According to lab measurements, Ca3Be2Si3O10(OH)2 (P42/n, aminoffite) has a unit cell of a = 9.864 Å, c = 9.93 Å.

According to lab measurements, HoCo1.96B2 (I4/mmm, 298 K) has a unit cell of a = 3.552 Å, c = 9.251 Å.

According to lab measurements, Pr2O3 (P-3m1, La2O3 type) has a unit cell of a = 3.86 Å, c = 6.018 Å.

In the laboratory, MnCa2(AsO4)2(H2O)2 (brandtite) shows a unit cell of c = 5.65 Å.

In the laboratory, Cu2HgGeS4 (tetragonal, low-temperature modification) shows a unit cell of c = 10.55 Å.

In the laboratory, Ca10(PO4)6(OH)2 (P63/m, hydroxyapatite, synthetic, from nonaqueous systems) shows a unit cell of a = 9.422 Å, c = 6.88 Å.

In the laboratory, Ag2CdI4 (Pm-3m, cubic, high-temperature phase, above 380 K) shows a unit cell of a = 5.05 Å.

In the laboratory, CaMnFe(PO4)2(OH)(H2O)4 (manganosegelerite) shows a unit cell of a = 14.89 Å, b = 18.79 Å.